- KH2PO4 (clamped, high frequency, along c): static permittivity (measured) 21